Forbidden gap
- yttrium monoselenide (YSe): 0 eV
- TeY: 0 eV